Laboratory data

In the laboratory, LiBr (given as specific gravity, 298 K) shows a density of 3.464 g/cm³.

According to lab measurements, TiB2 (theoretical (full) density) has a density of 4.52 g/cm³.